For Pt0.5Ni0.5, the band gap is zero.

YNiBC has a band gap of 0 eV. It is a metal.

LaNiBN has a band gap of 0 eV. It is a metal.

The valence and conduction bands of NiMoO₄ (C2/m) are separated by about 2.2 eV.